Reported measurements

## GeTe
Measured results
melting point: 1013 K